Reported measurements

Experiments find that Fe (γ, for N) has an activation energy of diffusion of 1.4744 eV.